Experimental results

## Nb (Im-3m, bcc, adiabatic, 300 K)
Experimental results
elastic constant C11: 246.5 GPa

## PbSe (cubic, 77.4 K)
Experimental results
elastic constant C11: 139.8 GPa

## ZnSe (cubic, 298 K)
Experimental results
elastic constant C11: 80.96 GPa

## Sn (I41/amd, β-Sn (white), 300 K)
Experimental results
elastic constant C11: 72.3 GPa